Li2BaGeS4
Energy gap: 3.66 eV

PrSF
Energy gap: 2.6 eV

gallium(II) sulfide
Energy gap: 2.5 eV

Li2CdSnS4
Energy gap: 3.26 eV

aluminium sulfide (Al2S3)
Energy gap: 4.1 eV

CsGaSnS4
Energy gap: 3.02 eV